Measured properties

| formula | ferroelectric Curie temperature [°C], measured |
|---|---|
| Pb0.92La0.08(Zr0.65Ti0.35)0.98O3 (ceramic) | 105 |
| Pb0.975Sr0.02K0.005(Zr0.525Ti0.475)0.985Nb0.015O3 (ceramic) | 351 |
| K3Li2Nb5O15 (tetragonal tungsten bronze) | 420 |
| Na0.5K0.5NbO3 (tetragonal to cubic transition) | 400 |
| LiNbO3 (nominally pure, undoped end of Cu-doped series) | 1145 |
| LiTaO3 | 600 |
| Pb0.99Mo0.01Zr0.57Ti0.42O3 (ceramic, sintered in oxygen) | 392 |
| Ba0.8Bi0.1Na0.1TiO3 (ceramic, tetragonal perovskite) | 220 |
| Bi4Ti3O12 | 670 |
| KTiOAsO4 | 861 |
| ((K0.5Na0.5)0.98Ag0.02(Nb0.96Sb0.04)O3)0.97((Bi0.5Na0.5)ZrO3)0.03 (ceramic, 001-textured, F001 98%) | 265 |
| LiNbO3 (varies with crystal composition) | 1200 |
| Bi3TiTaO9 | 870 |
| BaTiO3 (ceramic, high purity, low porosity) | 130 |
| BaTiO3 (ceramic, Li-doped) | 130 |
| ((K0.5Na0.5)0.95Li0.05Sb0.05Nb0.95O3)0.995(SmAlO3)0.005 (ceramic, tetragonal perovskite) | 327 |
| BaTiO3 (tetragonal perovskite, bulk) | 130 |
| Rb2ZnBr4 (phase III-II transition) | -86 |
| Bi0.67Pb0.33Fe0.67Ti0.33O3 (perovskite, approximate) | 630 |
| NaNbO3 (perovskite) | -200 |
| LiTaO3 (approximate) | 665 |
| (BiFeO3)0.71(BaTiO3)0.29 (ceramic, with 1.2% MnO2 added) | 506 |
| Bi3.6Dy0.4Ti3O12 (ceramic) | 588 |
| LiTaO3 | 665 |